Experimental results

Au (in inert atmosphere, averaged over orientations, 1173 K) by measurement -> mean surface energy 1.4 J/m²
Al by measurement -> mean surface energy 1.1 J/m²
Al (fcc, best value, extrapolated to 0 K, 0 K) by measurement -> mean surface energy 1.2 J/m²
CaO (powder, total surface enthalpy) by measurement -> mean surface energy 1.3 J/m²
Ca3Si2O7(H2O)2 (powder, tobermorite, total surface energy (enthalpy), poorly crystallized, area from water vapor adsorption) by measurement -> mean surface energy 0.39 J/m²
Ag (approximate temperature, 1200 K) by measurement -> mean surface energy 1.1 J/m²
SiO2 (amorphous, surface enthalpy from heat of solution, dried silica gel, 296 K) by measurement -> mean surface energy 0.26 J/m²
Ni (surface tension of solid, 1488 K) by measurement -> mean surface energy 2.4 J/m²
TiC (polycrystal) by measurement -> mean surface energy 1.2 J/m²